Measured properties

Measurements on CuInTe2 yield a microindentation hardness of 1.864 GPa.